{"formula": "SrMnF6 (R-3m, powder, BaGeF6 type, for Mn)", "source": "measured", "effective paramagnetic moment [μB]": 3.8}